Values from experiment

Experiments find that Bi2Te3 (300 K) has a hole mass of 0.21 m_e.
Experiment gives CdS (P63mc, wurtzite, A valence band (Γ9), along c) a hole mass of 5 m_e.
Experiment gives Si (average effective mass) a hole mass of 0.39 m_e.
Experiment gives Si (isotropic spherical-band approximation, heavy holes, 4 K) a hole mass of 0.5 m_e.